composition	elastic constant C44 (measured) [GPa]
Be	163
Na (Im-3m, bcc, 210 K)	4.91
H2O (hexagonal ice, 257 K)	3.2
NaCl (298 K)	12.68